TiO2 (P42/mnm, rutile, at about 5 GHz, along c, 298 K) by measurement -> static permittivity 165
Ba4La4Ti7O24 (ceramic, microwave frequency) by measurement -> static permittivity 82.2
BiCo0.45Ti0.45Fe0.1O3 (ceramic, at 1 MHz, ball-milled 30 h, grain size about 250 nm, 298 K) by measurement -> static permittivity 379.5
Hf0.248Zr0.752TiO4 (ceramic, high-temperature form (α-PbO2 type), at 50.12 kHz, 98% dense) by measurement -> static permittivity 44.1